Reported measurements

By experiment, one obtains for Kr (solid, at 549 Torr) a melting point of -157 °C.
Measurements on Lu3Al5O12 (garnet, solidification point) yield a melting point of 2010 °C.
Measurements on Al2O3 (R-3c, corundum (α)) yield a melting point of 2060 °C.
By experiment, one obtains for K2Si2O5 a melting point of 1040 °C.